Measured properties

compound	standard entropy (lab-measured) [J/(mol K)]
BP	27
Co(OH)2 (β, 298 K)	79
Nb2O5 (298 K)	137
P4O10 (hexagonal, 298 K)	229
SbO2 (298 K)	64
Ca3Fe2Si3O12 (andradite, 298 K)	325
KAl(SO4)2 (298 K)	205
MgSiO3 (enstatite (orthorhombic), 298.15 K)	66
CdBr2 (hexagonal)	139
SrTiO3 (298 K)	108
Lu2O3 (298 K)	110
RbClO3 (298 K)	152